composition	microindentation hardness (lab-measured) [kgf/mm²]
HfC	2913
NbB2	2600
NiSi2 (120 g load)	800
Mn2SiO4 (Pnma, tephroite)	950
NbC (cubic (A1))	2400
Zr5Si3 (hexagonal, approximate)	1335
Mo5Si3 (load 100 g)	1170
Cr3Si (cubic)	1005
Mo2B5 (hexagonal)	3000
Mo3Si (cubic)	1300
NiS (millerite, natural mineral, mean value)	301
ZrGe2 (polycrystal, hot-pressed)	680
TiN (cubic (A1))	2450
ZnGeP2	980
Ti5Si3 (hexagonal)	986
NbC0.92 (load 50 g)	2410
BaF2 (Fm-3m, (111) face, fluorite, bulk value)	71
UAl2 (50 g load, 15 s)	630
ScAl2 (load 50 g)	765
CuBr (zinc blende, 20 g load)	21.2
HfBe2 (P6/mmm, AlB2 type)	980
Mo5Si3 (tetragonal T1, 100 g load)	1170
NdB6 (70 g load)	2540
CoB2 (50 g load)	2575
HfN (Fm-3m, B1)	1600
CrSi	1005
CdTe (F-43m, sphalerite, 20 g load)	60
LaSi	632
TaSi2	1400
TaB2	2500
ZrB2 (hexagonal)	2250
ZrC	2560